Nb2Be17 has a band gap of 0 eV. It is a metal. For calcium bismuth niobate, $E_g$ = 3.46 eV.